Laboratory data

[measured] LiF: bulk modulus = 68.2 GPa
[measured] Tm (polycrystal, 300 K): bulk modulus = 45.1 GPa